Reported measurements

By experiment, one obtains for CuGaSe2 (amorphous Ge on fractured CuGaSe2, with Ge, Ge's edge is higher) a size of the valence band offset of 0.62 eV.

By experiment, one obtains for Si (strained alloy on Si(001), with Si0.7Ge0.3) a size of the valence band offset of 0.27 eV.

By experiment, one obtains for AlAs (with GaAs, GaAs's edge is higher) a size of the valence band offset of 0.45 eV.

By experiment, one obtains for SrTiO3 (film, MBE film, with GaAs, GaAs's edge is higher) a size of the valence band offset of 2.5 eV.